Reported measurements

When Ca3Al2Si3O12 (Ia-3d, grossular garnet) is measured, the density is 3.59 g/cm³.
Researchers measured Ti (α, 293 K) and found that its density is 4.507 g/cm³.
Researchers measured BaCO3 (witherite) and found that its density is 4.219 g/cm³.
Researchers measured C (Fd-3m, diamond, type IIa) and found that its density is 3.52 g/cm³.